formula	unit cell (experimental)
Cu (Fm-3m, fcc)	a = 3.609 Å
Pu (Fm-3m, fcc)	a = 4.64 Å
LiAgIn2GeS6 (monoclinic)	a = 12.157 Å, c = 12.176 Å
InSb (cubic)	a = 6.48 Å
CaWO4 (I41/a, scheelite)	a = 5.23 Å, c = 11.35 Å
CuZn (β-brass, 48.3% Zn)	a = 2.946 Å
NiAsS (cubic, F1 type)	a = 5.69 Å
PrBa2Cu2.7Zn0.3O7 (ceramic, oxygen content 7-δ)	a = 3.905 Å, b = 3.922 Å, c = 11.677 Å
CuTi2 (tetragonal)	a = 2.946 Å, c = 10.786 Å
Sr3Al2O6 (300 K)	a = 15.856 Å
BaFe0.5Nb0.5O3 (perovskite, cubic or pseudocubic cell)	a = 4.057 Å
YBO3 (vaterite type, orthorhombic cell, possibly hexagonal)	a = 3.777 Å, b = 6.542 Å, c = 8.81 Å
Hg2Br2 (calomel type, face-centred tetragonal cell)	a = 6.61 Å, c = 11.16 Å
NaTaO3 (powder, orthorhombic perovskite, Cmcm, 773 K)	a = 7.834 Å, b = 7.848 Å, c = 7.855 Å
Mg5Ga2	a = 13.75 Å, b = 7.03 Å, c = 6.03 Å
SmBa2Cu3O7.11 (orthorhombic, as prepared under 1 atm O2)	a = 3.855 Å, b = 3.899 Å, c = 11.721 Å
HgF2 (Fm-3m, fluorite type)	a = 5.54 Å
TiPt3 (P63/mmc, D0_24)	a = 5.52 Å, c = 9.019 Å
Pb2Ca8(PO4)6(OH)2 (P63/m, apatite)	a = 9.521 Å, c = 6.976 Å
KH3(SeO3)2 (I, 298 K)	a = 16.15 Å, b = 6.25 Å, c = 6.298 Å
Rb2NaGdCl6 (tetragonal elpasolite)	a = 10.613 Å, c = 10.676 Å
KNa2Al5Mg2B12O18(OH)12(OH)6Cl4(H2O)4 (R-3m, satimolite)	a = 15.141 Å, c = 14.379 Å
K2Hg3Ge2S8 (α, orthorhombic)	c = 8.328 Å
NdCo2Ge2 (I4/mmm, CeAl2Ga2 type)	a = 4.038 Å
NiSe2 (Pa-3, pyrite type)	a = 5.95 Å
TlCdF3 (Pm-3m, cubic perovskite)	a = 4.395 Å
Co5(PO4)2(OH)4 (arsenoclasite type)	a = 8.903 Å, b = 17.397 Å, c = 5.515 Å
Rb2Mo6S6 (P63/m, powder, Tl2Mo6Se6 type)	a = 8.959 Å, c = 4.411 Å
Al2O3 (R-3c, corundum, hexagonal axes)	a = 4.75 Å, c = 12.97 Å
BaSm2S4 (I-43d, Th3P4 type, high-temperature phase, listed at 800 C)	a = 8.72 Å
Ca2Al2SiO7 (S5_3)	c = 5.09 Å
NbS (P63/mmc, NiAs type)	a = 3.33 Å, c = 6.39 Å